Values from experiment

## KAlSi3O8 (at 589 nm, orthoclase (adularia), least principal value)
Measured results
refractive index: 1.5195

## Ca3MgSi2O8 (at 589 nm, merwinite, least principal value)
Measured results
refractive index: 1.706